Measured properties

composition & method & diffusion prefactor D0 [cm²/s] \\
\hline
Re (for C, 1573 to 2073 K) & experiment & 0.1 \\
CdTe (in vacuum, for In, 723 to 1273 K) & experiment & 0.041 \\
Ag (dilute, for Cu, 983 to 1223 K) & experiment & 1.23 \\
AgBr (for Br, 423 to 623 K) & experiment & 0.05 \\
CaAl2Si7O18(H2O)6 (heulandite, molecular water in zeolite pores, for H2O) & experiment & 0.76 \\
Fe (polycrystal, α and δ, for Be, 1073 to 1773 K) & experiment & 5.34 \\
Ti (polycrystal, beta, low-energy term of two-exponential fit, for Co, 1173 to 1873 K) & experiment & 0.012 \\
Fe (Im-3m, polycrystal, α, for C, 889 to 1117 K) & experiment & 2.2 \\
Cu (for Cr, 1073 to 1343 K) & experiment & 1.02 \\
Ni0.908W0.092 (for W, 1373 to 1568 K) & experiment & 1.4 \\
Ti (Im-3m, β (bcc), high-temperature range of non-Arrhenius data, single-process fit, for Mo, 1673 to 1923 K) & experiment & 0.04 \\
Ta (combined data, 0-1.13 at.% O, for O, 298 to 1673 K) & experiment & 0.0105 \\